Experimental results

In the laboratory, Rh3Pb2S2 (rhombohedral) shows a unit cell of a = 5.7 Å.
In the laboratory, KAlSiO4 (P6322, kaliophilite, natural, 298 K) shows a unit cell of a = 26.93 Å, c = 8.52 Å.